Experimental results

## Th (Im-3m, β, bcc, for Th-Th, 1723 K)
Experimental results
bond length: 3.56 Å

## V2O5 (Pmmn, orthorhombic, bridging oxygen O_II, for V-O)
Experimental results
bond length: 1.78 Å

## Gd18Co82 (amorphous, for Gd-Co)
Experimental results
bond length: 2.97 Å

## Ni55Ge45 (amorphous, for Ge-Ni, 298 K)
Experimental results
bond length: 2.31 Å

## Bi2Mo3O12 (powder, ordered defect scheelite, Mo(2)-O(8) bond, longest of five, for Mo-O)
Experimental results
bond length: 2.16 Å

## CrSb2 (Pnnm, marcasite/loellingite type, four of the six cation-anion bonds, for Cr-Sb, 298 K)
Experimental results
bond length: 2.717 Å

## LaFe0.99Zr0.01O3 (Pnma, powder, orthorhombic perovskite, shortest of three Fe/Zr-O distances, for Fe-O, 298 K)
Experimental results
bond length: 1.9262 Å

## CaAl4Si2O10(OH)2 (margarite, mean over the six bonds of site M2, for Al-O)
Experimental results
bond length: 1.903 Å

## Al2O3 (corundum, mean over octahedral Al site, for Al-O)
Experimental results
bond length: 1.915 Å

## SiC (β, nominal value, for Si-C)
Experimental results
bond length: 1.88 Å

## PrFeO3 (Pnma, powder, orthorhombic perovskite, Pbnm setting, shortest Fe-O, to O(1), for Fe-O)
Experimental results
bond length: 1.999 Å

## SeF3Nb2F11 (two of three bonds in SeF3 cation, for Se-F)
Experimental results
bond length: 1.67 Å